LuB4 (P4/mbm, UB4 type) | lab-measured | unit cell a = 6.983 Å
RbLaS2 (R-3m, α-NaFeO2 type) | lab-measured | unit cell a = 4.292 Å, c = 22.89 Å
SnO2 (film, tetragonal, undoped, nanocrystalline, 6.6 nm crystallites, strained, 298 K) | lab-measured | unit cell a = 4.728 Å
Ni2Si (δ, C23, phase stable below 981 C) | lab-measured | unit cell a = 5.022 Å, b = 3.741 Å, c = 7.088 Å